Measurements on Cu (film, at 220 nm, normal incidence, mirror coating) yield a reflectance of 40.4 %.

By experiment, one obtains for CuSe (klockmannite, orange light, polished section, in the basal plane) a reflectance of 15 %.

Measurements on Al (film, at 1000 nm, evaporated) yield a reflectance of 93.2 %.

By experiment, one obtains for MoS2 (molybdenite, hexagonal, visible light, in the basal plane) a reflectance of 41.7 %.

By experiment, one obtains for InAs (at 413.3 nm, derived from ellipsometric n and k, 300 K) a reflectance of 41.2 %.

By experiment, one obtains for CuFe2S3 (at 546 nm, cubanite, approximate, in air, maximum over crystal orientations) a reflectance of 40 %.

By experiment, one obtains for PbSb2S4 (at 470 nm, zinkenite, in air; composition reported between PbSb2S4 and Pb6Sb14S27, along c) a reflectance of 44.63 %.

Measurements on InP (at 413.3 nm, 300 K) yield a reflectance of 42.7 %.

By experiment, one obtains for InP (at 826.6 nm, 300 K) a reflectance of 30.5 %.

By experiment, one obtains for Ag (film, at 400 nm, vacuum-deposited film, 55 nm thick) a reflectance of 88.9 %.

By experiment, one obtains for Ga (at 436 nm, orthorhombic) a reflectance of 75.6 %.

By experiment, one obtains for Ag (film, at 650 nm, freshly evaporated opaque coating) a reflectance of 96 %.

Measurements on Cu3AsS4 (I-42m, at 640 nm, tetragonal, R1 of anisotropic section) yield a reflectance of 27.7 %.

By experiment, one obtains for Cu3SbSe4 (I-42m, at 580 nm, permingeatite, R1, polished section of natural mineral) a reflectance of 25 %.

By experiment, one obtains for ZnS (F-43m, sphalerite, red light) a reflectance of 18 %.

By experiment, one obtains for Pd11As2Te2 (Fd-3m, at 470 nm, törnroosite, natural mineral, minor Sn, Sb, Pt) a reflectance of 45.4 %.

Measurements on CuS2 (Pa-3, at 496 nm, pyrite type) yield a reflectance of 17 %.

By experiment, one obtains for Ge (at 91165 nm) a reflectance of 36.1 %.

By experiment, one obtains for MnOOH (at 470 nm, manganite (γ), middle principal value) a reflectance of 17.5 %.

Measurements on Fe (at 1400 nm, bulk metal, 298 K) yield a reflectance of 71.5 %.

By experiment, one obtains for Ge (at 613 nm, etched surface, near-normal incidence, 300 K) a reflectance of 47.9 %.

By experiment, one obtains for Cu (film, at 600 nm, normal incidence, mirror coating) a reflectance of 93.3 %.

By experiment, one obtains for AlSb (at 30900 nm, reststrahlen peak maximum, 298 K) a reflectance of 90 %.

By experiment, one obtains for Bi4Se2S (R-3m, at 400 nm, laitakarite, R1, lower of two polarised values) a reflectance of 46.7 %.